composition & method & cohesive energy [kcal/mol] \\
\hline
Sb (heat of vaporization to atoms) & experiment & 60.8 \\
B (atomisation enthalpy at 298 K, 298 K) & experiment & 135 \\
Lu (enthalpy of formation of gaseous atoms at 298 K, 298 K) & experiment & 102 \\
Tm & experiment & 58 \\
Ir (standard enthalpy of formation of gaseous atoms) & experiment & 155 \\
Lu (sublimation enthalpy at 0 K, 0 K) & experiment & 94.7 \\
Ti (P63/mmc, α (hcp), heat of sublimation) & experiment & 112.7 \\
LaS & experiment & 281.16 \\